BiI3 (hexagonal, 298 K) by measurement -> standard entropy 224.7 J/(mol K)
Sb4O6 (cubic, 298 K) by measurement -> standard entropy 220.9 J/(mol K)
HgSe (cubic) by measurement -> standard entropy 99 J/(mol K)
TiO (cubic, 298 K) by measurement -> standard entropy 35 J/(mol K)
PtS (tetragonal) by measurement -> standard entropy 55 J/(mol K)
N2O5 (solid, 298 K) by measurement -> standard entropy 178.36 J/(mol K)
WC (P-6m2, 298 K) by measurement -> standard entropy 32.4 J/(mol K)
Bi2Te3 (trigonal) by measurement -> standard entropy 251 J/(mol K)